Reported measurements

[lab-measured] Ni (1500 K): thermal conductivity = 77 W/(m K)
[lab-measured] Sb (polycrystal, rhombohedral, 800 K): thermal conductivity = 16.8 W/(m K)
[lab-measured] Cu0.706Zn0.294 (300 K): thermal conductivity = 110 W/(m K)
[lab-measured] Mo (700 K): thermal conductivity = 122.1 W/(m K)